Experimental results

In the laboratory, Ni(UO2)2(AsO4)2(H2O)10 (rauchite, triclinic) shows a unit cell of a = 7.1 Å, b = 7.125 Å, c = 19.99 Å.
According to lab measurements, Cu2S (chalcocite, hexagonal (high form), disordered high-temperature form, stable above 103 C) has a unit cell of c = 6.68 Å.
According to lab measurements, Mn2O3 (orthorhombically distorted bixbyite, Pcab setting, 298 K) has a unit cell of c = 9.423 Å.
In the laboratory, BaMn2Al2(OH)3(PO4)3 (bjarebyite) shows a unit cell of a = 8.93 Å, b = 12.073 Å, c = 4.917 Å.
According to lab measurements, La0.5Ca0.35MnO3 (ceramic, orthorhombic perovskite, 298 K) has a unit cell of a = 5.45 Å, b = 7.718 Å, c = 5.434 Å.
According to lab measurements, CaClOH (P63mc, powder) has a unit cell of a = 3.864 Å, c = 9.904 Å.
In the laboratory, YH3 (hexagonal, metal-sublattice pseudo-cell, H/M 2.9-3.0) shows a unit cell of a = 3.672 Å.
In the laboratory, Fe35Cr13Ni3Ti7 (I-43m, α-Mn type (χ phase), phase found in Cr-Ni-Ti steel) shows a unit cell of a = 8.838 Å.
According to lab measurements, AgK2Bi(NO2)6 (Fm-3, K3Co(NO2)6 type) has a unit cell of a = 10.95 Å.
In the laboratory, LiMgBi (F-43m, MgAgAs type) shows a unit cell of a = 6.73 Å.
In the laboratory, IrSn1.5Te1.5 (trigonal) shows a unit cell of c = 16.16 Å.
According to lab measurements, KB5O8 (α) has a unit cell of b = 8.418 Å.